## Pt0.899Ir0.101 (973 K)
Measured results
shear modulus: 62.8 GPa

## Fe (welded)
Measured results
shear modulus: 77 GPa

## Co
Measured results
shear modulus: 76.3 GPa

## Tc (P63/mmc, polycrystal, hcp, 298 K)
Measured results
shear modulus: 123 GPa

## W (torsional modulus of fine wire)
Measured results
shear modulus: 150 GPa

## W (polycrystal, annealed, commercial purity)
Measured results
shear modulus: 161 GPa

## Cd (minimum over crystal directions)
Measured results
shear modulus: 17.9 GPa

## Cu2O (Cu2O type, Hill average from single-crystal elastic constants)
Measured results
shear modulus: 10.35 GPa

## Be (P63/mmc)
Measured results
shear modulus: 150 GPa

## SiC (ceramic, pressure-assisted densification, density 3238 kg/m3)
Measured results
shear modulus: 196 GPa

## Ti2AlC0.5N0.5 (polycrystal)
Measured results
shear modulus: 124 GPa

## Cu0.706Zn0.294 (α (fcc), 70-30 brass by weight, annealed, 293 K)
Measured results
shear modulus: 41.5 GPa

## Al (polycrystal, Hill average of single-crystal elastic constants, 77.2 K)
Measured results
shear modulus: 28.6 GPa

## Re (P63/mmc, hcp)
Measured results
shear modulus: 181 GPa

## Cu (along [100])
Measured results
shear modulus: 74 GPa

## Ta (polycrystal, technically pure, vacuum-arc melted, 293 K)
Measured results
shear modulus: 70.5 GPa